Measured properties

According to lab measurements, Al2SiO4F2 (topaz, along c, 417 K) has a thermal conductivity of 13.3 W/(m K).
In the laboratory, Bi2Te3 (lattice part, in the basal plane, 300 K) shows a thermal conductivity of 1.5 W/(m K).
In the laboratory, Al2O3 (ceramic, 99% alumina, typical engineering value) shows a thermal conductivity of 25 W/(m K).
According to lab measurements, Mg (hcp, 293 K) has a thermal conductivity of 159 W/(m K).
In the laboratory, UN (Fm-3m, NaCl type, 2170 K) shows a thermal conductivity of 20 W/(m K).
According to lab measurements, In0.914Pb0.086 (approximate, composition from weight percent, 194 K) has a thermal conductivity of 41 W/(m K).
According to lab measurements, H2O (ice, 273 K) has a thermal conductivity of 2.215 W/(m K).
In the laboratory, Hf (polycrystal, α, 800 K) shows a thermal conductivity of 20.5 W/(m K).